Experiments find that In3Te4 has a superconducting temperature of 1.25 K.